Experimental results

According to lab measurements, HgBr2 has a density of 6.1 g/cm³.
According to lab measurements, Pr0.69B6 (metal-deficient limit of homogeneity range) has a density of 3.95 g/cm³.
According to lab measurements, CdNd2S4 (I-43d, Th3P4 type, calculated from X-ray cell) has a density of 5.47 g/cm³.
In the laboratory, H2O (ice, solid at melting point, 273.15 K) shows a density of 0.9173 g/cm³.
According to lab measurements, La4Ge3S12 (R3c, rhombohedral R3c) has a density of 4.37 g/cm³.
According to lab measurements, MnNb2O6 (Pbcn, columbite) has a density of 5.26 g/cm³.
According to lab measurements, Na (293 K) has a density of 0.969 g/cm³.
In the laboratory, NH4Ga(SO4)2(H2O)12 (alum, 298 K) shows a density of 1.784 g/cm³.
According to lab measurements, B (β, rhombohedral) has a density of 2.356 g/cm³.
According to lab measurements, PbMoO4 has a density of 6.9 g/cm³.
In the laboratory, Cd3Mn2Ge3O12 (garnet, hydrothermal product grown at 550 C) shows a density of 6.17 g/cm³.
According to lab measurements, ZnAl2Te4 (defect chalcopyrite or defect stannite, 298 K) has a density of 4.91 g/cm³.
In the laboratory, TiO2 (tetragonal) shows a density of 4.28 g/cm³.
In the laboratory, Fe3C (orthorhombic) shows a density of 7.73 g/cm³.
In the laboratory, Se (298 K) shows a density of 4.86 g/cm³.
In the laboratory, ZrSiO4 (zircon, natural zircon sand grains) shows a density of 4.6 g/cm³.